{"formula": "Mn0.15Zn0.19Fe2.66O4 (293 K)", "source": "measured", "magnetic anisotropy constant [MJ/m³]": -0.0076}
{"formula": "FePt (film, L10, Ku, partially ordered S = 0.64, deposited at 250 C)", "source": "measured", "magnetic anisotropy constant [MJ/m³]": 1}
{"formula": "Co0.25Mn0.75Fe2O4 (291 K)", "source": "measured", "magnetic anisotropy constant [MJ/m³]": 0.0164}
{"formula": "BaFe12O19 (K1, 298 K)", "source": "measured", "magnetic anisotropy constant [MJ/m³]": 0.325}
{"formula": "Fe (77 K)", "source": "measured", "magnetic anisotropy constant [MJ/m³]": 0.052}
{"formula": "Eu1.0Tm2.0Ga0.6Fe4.4O12 (film, garnet, uniaxial anisotropy of bubble film)", "source": "measured", "magnetic anisotropy constant [MJ/m³]": 0.007}
{"formula": "Y2Fe14B (P42/mnm, 300 K)", "source": "measured", "magnetic anisotropy constant [MJ/m³]": 0.99}
{"formula": "Ba3Zn2Fe24O41 (Z-type hexagonal ferrite, 293 K)", "source": "measured", "magnetic anisotropy constant [MJ/m³]": 0.06}